Measured properties

Experiment gives CrF4 (ZrCl4 type, shortest of the inequivalent bonds, for Cr-F) a bond length of 1.677 Å. Experiments find that CdS (P63mc, wurtzite, for Cd-S) has a bond length of 2.51 Å. Experiments find that MnZnSb (P4/nmm, ZrSiSe type, refined occupancies Mn 0.889, Zn 0.942, for Zn-Sb) has a bond length of 2.71 Å. Experiments find that Ag5Pb2O6 (P-31m, for Ag-O) has a bond length of 2.122 Å. Experiments find that Re (P63/mmc, A3 (hcp), shorter of two near-neighbour distances, for Re-Re, 298 K) has a bond length of 2.741 Å. Experiments find that K2SrNi(NO2)6 (for Ni-N) has a bond length of 2.078 Å. Experiment gives Re (P63/mmc, hcp, average of the two near distances, for Re-Re, 298 K) a bond length of 2.74 Å. Experiments find that Cu(NH3)4PtCl4 (P4/mnc, Millon's salt, for Cu-N) has a bond length of 2 Å. Experiments find that Rb2Hg(CN)4 (R-3c, α, three of the four bonds, for Hg-C) has a bond length of 2.191 Å. Experiment gives Ce (Fm-3m, fcc, for Ce-Ce) a bond length of 3.63 Å. Experiments find that U3Si (I4/mcm, body-centered tetragonal, for U-U) has a bond length of 3.02 Å. Experiment gives AmS (Fm-3m, NaCl type (B1), for Am-S) a bond length of 2.8 Å. Experiment gives CaPO3F(H2O)2 (P-1, to O(3) site, for P-O) a bond length of 1.503 Å. Experiments find that NaTaN2 (R-3m, mean over coordination shell, for Ta-N) has a bond length of 2.11 Å. Experiment gives NaBr (Fm-3m, NaCl structure, for Na-Br, 298 K) a bond length of 2.9865 Å. Experiment gives Cs5(NH2)4N3 (P4/mnc, within azide anion, for N-N) a bond length of 1.2 Å. Experiments find that Ca4(PO4)2O (grand mean over phosphate tetrahedra, for P-O) has a bond length of 1.536 Å. Experiments find that HgSb4S8 (livingstonite, shortest bond, fourth Sb site, for Sb-S) has a bond length of 2.54 Å. Experiment gives Pd3B (Pnma, cementite type, for Pd-B) a bond length of 2.17 Å. Experiments find that NH4F (P63mc, wurtzite, N to F distance across N-H...F hydrogen bond, for N-F) has a bond length of 2.71 Å. Experiment gives Ga2Te3 (sphalerite type, for Ga-Te) a bond length of 2.53 Å. Experiment gives SrBe0.75Si1.25 (P6/mmm, AlB2 type, mixed Be/X site, for Be-Si) a bond length of 2.33 Å. Experiment gives KTeF5 (Pbcm, for K-F) a bond length of 2.67 Å. Experiments find that VO2 (mean metal-ligand distance, 6-coordinate, for V-O) has a bond length of 1.93 Å. Experiments find that LaMnO3 (Pnma, distorted perovskite, shortest 2 of 6 bonds, Jahn-Teller distorted, for Mn-O) has a bond length of 1.92 Å. Experiments find that KCuF3 (I4/mcm, tetragonal perovskite, shortest bond of Jahn-Teller elongated octahedron, for Cu-F, 295 K) has a bond length of 1.89 Å. Experiments find that AgZn (Pm-3m, CsCl type, for Ag-Zn) has a bond length of 2.73 Å. Experiments find that Al2Si2O5(OH)4 (Cc, dickite, mean over octahedral site Al(2), for Al-O) has a bond length of 1.9 Å. Experiments find that Pu (Im-3m, ε, bcc, for Pu-Pu, 763 K) has a bond length of 3.149 Å. Experiments find that HoOCl (P4/nmm, PbFCl type, set of four equal M-Cl bonds, for Ho-Cl) has a bond length of 3.05 Å. Experiments find that RbBiF4 (Fm-3m, fluorite, for Rb-F, 473 K) has a bond length of 2.54 Å. Experiments find that Co2B (I4/mcm, CuAl2 type, for Co-Co) has a bond length of 2.36 Å.